Y2PdGe3 is metallic, so its forbidden gap is 0 eV.

Eg(PdSe) = 0.2 eV.